Measurements on CdS (wurtzite) yield a temperature slope of the gap of -0.52 meV/K. Measurements on AlAs (F-43m, zincblende, 0 to 300 K) yield a temperature slope of the gap of -0.4 meV/K. Measurements on Si (approximate, 298 K) yield a temperature slope of the gap of -0.23 meV/K. Measurements on BiSI yield a temperature slope of the gap of -0.7 meV/K. By experiment, one obtains for Mg3As2 (cubic) a temperature slope of the gap of -0.9 meV/K. By experiment, one obtains for InSb (linear temperature dependence) a temperature slope of the gap of -0.27 meV/K.